Values from experiment

Researchers measured NdGaO3 (orthorhombic) and found that its unit cell is a = 5.43 Å, b = 5.5 Å, c = 7.7 Å.
When Th3Ge2 (P4/mbm, Th3Si2 type) is measured, the unit cell is a = 7.95 Å, c = 4.19 Å.
When PrNi3 (R-3m, powder, PuNi3 type) is measured, the unit cell is a = 5.04 Å, c = 24.82 Å.
When ZnP2 (black monoclinic) is measured, the unit cell is a = 8.85 Å, b = 7.29 Å, c = 7.56 Å.